Experimental results

By experiment, one obtains for ZnTe (cubic, effective Debye temperature, diffraction) a Debye temperature of 180 K. Measurements on Li2Pt3B (P4332, calorimetric) yield a Debye temperature of 240 K.